Experimental results

Measurements on Ta2O5 (amorphous, film) yield a density of 8.4 g/cm³. By experiment, one obtains for MnCO3 (R-3c, rhodochrosite, specific gravity, pure MnCO3) a density of 3.7 g/cm³. By experiment, one obtains for Ce (fcc, 293 K) a density of 6.771 g/cm³. Measurements on As (amorphous, β, black, 293 K) yield a density of 4.7 g/cm³. Measurements on CaSO4(H2O)2 (gypsum, alabaster, given as specific gravity) yield a density of 2.3 g/cm³. Measurements on Na2H2P2O7(H2O)6 (monoclinic) yield a density of 1.862 g/cm³. By experiment, one obtains for MgFeTaO5 (X-ray density) a density of 5.876 g/cm³. Measurements on (NH3OH)Br (solid, 277 K) yield a density of 2.35 g/cm³. By experiment, one obtains for Al2O3 (ceramic, approximate) a density of 4 g/cm³. Measurements on YAs (cubic) yield a density of 5.59 g/cm³. By experiment, one obtains for MnTiO3 (pyrophanite) a density of 4.605 g/cm³. Measurements on MnO (manganosite, cubic) yield a density of 5.37 g/cm³. By experiment, one obtains for CrCl3 a density of 2.95 g/cm³. By experiment, one obtains for PbNb2O6 (298 K) a density of 6.6 g/cm³. Measurements on Ru (P63/mmc, hcp, 293 K) yield a density of 12.45 g/cm³. By experiment, one obtains for AgCl (chlorargyrite, printed as specific gravity) a density of 5.556 g/cm³. By experiment, one obtains for KAlSiO4 (kalsilite) a density of 2.618 g/cm³. Measurements on Fe2(SO4)2O(H2O)8 (hohmannite, X-ray density from cell) yield a density of 2.25 g/cm³. By experiment, one obtains for LiN3 (C2/m, monoclinic) a density of 1.84 g/cm³. Measurements on VOCl (Pmmn, FeOCl type, 298 K) yield a density of 3.44 g/cm³. Measurements on B18H22 (orthorhombic, 298 K) yield a density of 1.012 g/cm³. Measurements on BaF2 (cubic, 298 K) yield a density of 4.83 g/cm³. Measurements on Ce2(SO4)3(H2O)8 (triclinic, 290 K) yield a density of 2.886 g/cm³. Measurements on TiFeH2 yield a density of 5.47 g/cm³. Measurements on Cu3(MoO4)2(OH)2 (P21/c, lindgrenite) yield a density of 4.26 g/cm³. By experiment, one obtains for Ag2CrO4 (298 K) a density of 5.625 g/cm³. Measurements on PbTe (altaite, specific gravity) yield a density of 8.2 g/cm³. By experiment, one obtains for Sc2Fe3Si5 (P4/mnc) a density of 4.82 g/cm³. By experiment, one obtains for Cu2SiSe3 (β, monoclinic) a density of 5.15 g/cm³. Measurements on PbI2 (trigonal, 298 K) yield a density of 6.16 g/cm³. By experiment, one obtains for KAl2(PO4)2OH(H2O)2 (monoclinic) a density of 2.55 g/cm³. By experiment, one obtains for CeO2 a density of 7.216 g/cm³.